{"formula": "C (P63/mmc, graphite, 298.15 K)", "source": "experimental", "heat capacity [J/(mol K)]": 8.5}